- Na0.776K0.024Ba0.2Nb0.72Sb0.08Ti0.2O3 (ceramic, cubic perovskite): unit cell (measured) a = 3.939 Å